Laboratory data

Experiments find that Te (A8 (Se type), hexagonal, 298 K) has a unit cell of a = 4.457 Å, c = 5.927 Å. Experiment gives Cr0.95Mo0.05 (film, 30 nm film on MgO(100)) a unit cell of a = 2.898 Å. Experiment gives LiAlSiO4(H2O) (zeolite Li-A(BW)) a unit cell of a = 10.313 Å, b = 8.194 Å, c = 4.993 Å. Experiments find that NaUF6 (NaTaF6 type, face-centred cubic) has a unit cell of a = 8.608 Å. Experiments find that Sr2Bi4Ti5O18 has a unit cell of c = 48.8 Å. Experiments find that CoRh2S4 (Fd-3m, spinel) has a unit cell of a = 9.71 Å. Experiment gives Na2Si2O5 (α, high-temperature orthorhombic) a unit cell of a = 15.45 Å, b = 4.909 Å, c = 6.43 Å. Experiment gives Sr(Fe0.5Re0.5)O3 (tetragonal perovskite) a unit cell of a = 7.86 Å, c = 7.89 Å. Experiments find that HfC0.51 (Fm-3m, NaCl type) has a unit cell of a = 4.619 Å. Experiments find that NbS2 (R3m) has a unit cell of a = 3.34 Å, c = 17.86 Å. Experiments find that In2Zn3O6 (R-3m, (1,3)-type) has a unit cell of a = 3.355 Å, c = 42.52 Å. Experiment gives Se2S6 (gamma-sulfur type, monoclinic, approximate composition, prepared from S:Se = 6:2) a unit cell of a = 8.58 Å, b = 13.332 Å, c = 9.383 Å. Experiment gives Na2Ge2Se5 (orthorhombic, first modification) a unit cell of b = 6.167 Å. Experiments find that MgCo2 (P63/mmc, MgZn2 type (C14)) has a unit cell of a = 4.86 Å, c = 7.92 Å. Experiments find that Al(OH)3 (nordstrandite) has a unit cell of a = 6.148 Å, b = 6.936 Å, c = 5.074 Å. Experiment gives Ca2Ce5(CO3)7F5 (B3S2 (3R)) a unit cell of a = 7.1 Å, c = 98.91 Å. Experiments find that Ge6Bi2Te9 (trigonal) has a unit cell of a = 4.175 Å, c = 93.677 Å. Experiment gives Bi4PrNb3O15 (Aurivillius m=1.5, orthorhombic) a unit cell of a = 5.464 Å, b = 5.466 Å. Experiment gives PrH3 (fcc) a unit cell of a = 5.486 Å. Experiments find that GdTl (Pm-3m, CsCl type) has a unit cell of a = 3.78 Å. Experiments find that CuAs2 (paxite) has a unit cell of a = 5.83 Å, b = 5.11 Å, c = 8.08 Å. Experiments find that NbBe3 (hR12) has a unit cell of a = 4.561 Å, c = 21.05 Å. Experiment gives Ba0.95Sr0.05TiO3 (ceramic, tetragonal perovskite) a unit cell of a = 3.991 Å, c = 4.027 Å. Experiment gives ZnS (15R) a unit cell of a = 3.83 Å, c = 46.88 Å. Experiments find that LaCoO3 (powder, rhombohedral perovskite, from nitrate gel, fired at 600 C) has a unit cell of a = 5.439 Å, c = 13.162 Å. Experiments find that Ti0.75Ga0.25 (annealed at 1270 C for 3 h) has a unit cell of c = 4.629 Å. Experiment gives Bi4Ti2.70Mn0.30O11.7 (layered perovskite, B2cb setting, 298 K) a unit cell of a = 5.4 Å, b = 5.414 Å, c = 32.773 Å. Experiments find that CsCo(SO4)2(H2O)12 (Pa-3, α-alum) has a unit cell of a = 12.292 Å. Experiments find that Cs2Zn(H2O)6(SO4)2 has a unit cell of a = 9.314 Å, b = 12.817 Å, c = 6.369 Å. Experiments find that Ge (P43212, st12) has a unit cell of a = 5.93 Å, c = 6.98 Å. Experiment gives MnZnSb (P4/nmm, ZrSiSe type, refined occupancies Mn 0.889, Zn 0.942) a unit cell of a = 4.17 Å, c = 6.233 Å. Experiments find that Rb2LiAlF6 (R-3m, 12L elpasolite, Cs2NaCrF6 type) has a unit cell of a = 5.802 Å, c = 28.02 Å.